Experimental results

| compound | linear thermal expansion coefficient [10⁻⁶/K], experimental |
|---|---|
| Al2O3 (R-3c, sapphire) | 7.5 |
| Au (at 273 or 293 K) | 14 |
| Sm (R-3m, α (Sm-type rhombohedral), along a, 297 K) | 9.6 |
| W (single crystal or bulk, 298 K) | 4.5 |